Values from experiment

Ru (heat of atomisation) | experimental | cohesive energy 648 kJ/mol
Mn (standard enthalpy of atomization) | experimental | cohesive energy 281 kJ/mol
Na (standard enthalpy of atomization, not 0 K) | experimental | cohesive energy 108 kJ/mol
Dy (0 K) | experimental | cohesive energy 294 kJ/mol
Se (enthalpy of atomization) | experimental | cohesive energy 227 kJ/mol
Cs (standard atomization enthalpy at 298 K, not 0 K, 298 K) | experimental | cohesive energy 76 kJ/mol
Ge (enthalpy of atomisation) | experimental | cohesive energy 377 kJ/mol
As (grey, atomization enthalpy at 298 K, 298 K) | experimental | cohesive energy 302 kJ/mol
Au (atomisation enthalpy at 298 K, 298 K) | experimental | cohesive energy 369 kJ/mol
Os (standard enthalpy of atomisation) | experimental | cohesive energy 787 kJ/mol
(NH4)2Cr2O7 (298 K) | experimental | cohesive energy 7030 kJ/mol
Sr (enthalpy of atomization at 25 C, 298 K) | experimental | cohesive energy 163 kJ/mol